KNaCr2O7 by measurement -> melting point 310 °C